Experiment gives CdGeAs2 (along c, 300 K) a static permittivity of 15. Experiments find that NaNO2 (mm2, clamped, X2 as polar axis, along X2) has a static permittivity of 4. Experiment gives Ba0.85Ca0.15Ti0.9Zr0.1O3 (ceramic, with 0.3 wt% Li2CO3 added) a static permittivity of 2250. Experiments find that Sr0.5Ca0.5TiO3 (ceramic, microwave frequency) has a static permittivity of 236. Experiment gives Pb0.46Ca0.54(Fe0.5Nb0.5)0.9Sn0.1O3 (ceramic, microwave frequency) a static permittivity of 88. Experiment gives Al2O3 (rhombohedral, along a, 298 K) a static permittivity of 9.3. Experiments find that Al2O3 (ceramic, α) has a static permittivity of 10. Experiment gives MnWO4 (component eps33, at 5 to 500 kHz, 298 K) a static permittivity of 16. Experiment gives SiO2 (quartz, radio frequency, in the basal plane) a static permittivity of 4.7. Experiments find that CdS (P63mc, wurtzite, in the basal plane) has a static permittivity of 8.4. Experiment gives MgO (100 Hz to 100 MHz, 298 K) a static permittivity of 9.7. Experiments find that BaO (cubic) has a static permittivity of 34. Experiment gives HfO2 (298 K) a static permittivity of 17. Experiments find that SiO2 (amorphous, fused silica, at 1 MHz, 773 K) has a static permittivity of 3.8. Experiment gives Sb2Te3 (in the basal plane, 80 K) a static permittivity of 168. Experiment gives RbHSO4 (at 100 kHz, along a, 298 K) a static permittivity of 7.